{"formula": "B4C (whisker, tensile modulus)", "source": "measured", "Young's modulus [GPa]": 450}
{"formula": "SiC (ceramic, α, slip cast sintered, secant modulus, not corrected for porosity, 1523 K)", "source": "measured", "Young's modulus [GPa]": 436}
{"formula": "Cu (polycrystal, annealed wire)", "source": "measured", "Young's modulus [GPa]": 117}
{"formula": "AlN (whisker, 298 K)", "source": "measured", "Young's modulus [GPa]": 345}
{"formula": "Ni (Fm-3m, fcc)", "source": "measured", "Young's modulus [GPa]": 208}
{"formula": "Si3N4 (ceramic)", "source": "measured", "Young's modulus [GPa]": 294}
{"formula": "SiC (P63mc, 4H, p-type layer, doubly-clamped beams, 298 K)", "source": "measured", "Young's modulus [GPa]": 480}
{"formula": "Ni (120 K)", "source": "measured", "Young's modulus [GPa]": 236.4}